Laboratory data

In the laboratory, GaSb (F-43m, zinc blende, for Te, 593 to 923 K) shows a diffusion prefactor D0 of 0.00038 cm²/s.